Measured properties

In the laboratory, Al (self-diffusion activation energy minus vacancy formation energy) shows a vacancy migration energy of 0.64 eV.
In the laboratory, KI (Fm-3m, NaCl structure, for K) shows a vacancy migration energy of 0.63 eV.
In the laboratory, Cu (fcc, irradiated sample) shows a vacancy migration energy of 0.69 eV.
In the laboratory, Ni (fcc) shows a vacancy migration energy of 1.32 eV.